Values from experiment

formula, source, Curie temperature [K]
Gd2Co7, experimental, 775
Tb (ferromagnetic to antiferromagnetic transition), experimental, 220
"KFe4Sb12 (Im-3, filled skutterudite)", experimental, 85
"BaFe12O19 (P63/mmc, magnetoplumbite, spontaneous magnetization parallel to c, along c)", experimental, 713
ErPt2 (approximate), experimental, 3
"La0.75Ba0.25MnO3 (approximate, nearly stoichiometric)", experimental, 310
Y3Ga0.25Fe4.75O12 (garnet), experimental, 519
MnFe2O4 (spinel), experimental, 575
"CoFeF5(H2O)2 (powder, ferrimagnetic ordering, printed as T_N)", experimental, 27
"Cu2OSeO3 (P213, approximate)", experimental, 58
"GdCo12B6 (R-3m, SrNi12B6 type)", experimental, 169
"CuCr2Te3I (Fd-3m, spinel)", experimental, 294
Mn3GdC, experimental, 150
Cr5(CN)12(H2O)10, experimental, 240
Tl2Mn2O7, experimental, 120
La0.67Ca0.33MnO3 (bulk and relaxed thin films), experimental, 260
Mn2Ge2Cu, experimental, 612
Er (ferromagnetic spiral (conical) to complex spiral transition), experimental, 20
Fe2.4Cr0.6Se4, experimental, 330
"Dy2Fe17C2.5 (P63/mmc, Th2Ni17 type, C content approximate)", experimental, 674
Gd0.8Y0.2, experimental, 254
GdMn2 (cubic Laves), experimental, 40
"Ni75Al12Fe13 (Fm-3m, powder, disordered fcc (γ), disordered by ball milling)", experimental, 550
"Ni50Mn35.5In14.5 (polycrystal, martensite, ribbon annealed 10 min at 1073 K)", experimental, 207